As measured, MnAs (orthorhombic) is found to have a unit cell of a = 6.373 Å.
Cs2NaCeCl6 (Fm-3m, cubic elpasolite, 300 K) was studied experimentally, and its unit cell equals a = 10.946 Å.
LiSrNiF6 (P-31c, LiCaAlF6 type) was studied experimentally, and its unit cell equals a = 5.124 Å, c = 10.341 Å.
As measured, FeSe2 (Pa-3, dzharkenite, pyrite type) is found to have a unit cell of a = 5.783 Å.
As measured, ErI3 (R-3, BiI3 type) is found to have a unit cell of a = 7.451 Å, c = 20.78 Å.
LiTe3 (P-3c1, trigonal) was studied experimentally, and its unit cell equals a = 8.714 Å, c = 21.35 Å.
As measured, SrZn13 (Fm-3c, NaZn13 type) is found to have a unit cell of a = 12.23 Å.
As measured, LiFeBO3 (monoclinic) is found to have a unit cell of a = 5.169 Å, b = 8.924 Å, c = 10.138 Å.
As measured, Cu9Fe9S16 (P-42m, mooihoekite) is found to have a unit cell of a = 10.58 Å, c = 5.37 Å.
PbTeO3 (tetragonal) was studied experimentally, and its unit cell equals a = 5.304 Å.
Al2Pt (cF12) was studied experimentally, and its unit cell equals a = 5.92 Å.
As measured, Nb2O5 (T (orthorhombic)) is found to have a unit cell of a = 6.168 Å, b = 29.312 Å, c = 3.938 Å.
As measured, KAlSi2O6 (leucite, low-temperature tetragonal β) is found to have a unit cell of c = 13.7 Å.
As measured, LaNi5 (P6/mmm, CaCu5 type) is found to have a unit cell of a = 5.019 Å, c = 3.981 Å.
As measured, Pt5Ga3 (orthorhombic) is found to have a unit cell of a = 8.031 Å, b = 3.94 Å, c = 7.44 Å.
Hf5Ge3 (P63/mcm, hexagonal) was studied experimentally, and its unit cell equals a = 7.9 Å.
CoFe2O3F (Fd-3m, spinel) was studied experimentally, and its unit cell equals a = 8.36 Å.
As measured, Zn4Si2O7(OH)2 is found to have a unit cell of b = 10.75 Å, c = 5.08 Å.
As measured, Gd2TiO5 (monoclinic, defect fluorite) is found to have a unit cell of a = 15.49 Å, b = 5.25 Å, c = 15.28 Å.
As measured, Cu2FeSn3S8 (rhodostannite, tetragonal) is found to have a unit cell of a = 7.309 Å.
As measured, CrS (P63/mmc, NiAs type) is found to have a unit cell of a = 3.46 Å, c = 5.78 Å.
As measured, Fe2O3 (R-3c, hematite, corundum type) is found to have a unit cell of a = 5.025 Å, c = 13.735 Å.
AgInS2 (I-42d, chalcopyrite, L.T., 298 K) was studied experimentally, and its unit cell equals a = 5.828 Å, c = 11.19 Å.
K2CdNi(NO2)6 was studied experimentally, and its unit cell equals a = 10.3 Å.